Measured properties

Q: What unit cell has been measured for Pt2Sn3 (P63/mmc, D5b)?
A: a = 4.33 Å, c = 12.96 Å.

Q: What unit cell has been measured for K3Mo2Cl9 (hexagonal, K3W2Cl9-related)?
A: a = 7.12 Å, c = 16.66 Å.